Tb2O3 (cubic (C)) | lab-measured | magnetic order antiferromagnetic
Mn (fcc, 298 K) | lab-measured | magnetic order antiferromagnetic
MnPS3 (bulk) | lab-measured | magnetic order antiferromagnetic
Nd2CoMnO6 | lab-measured | magnetic order ferromagnetic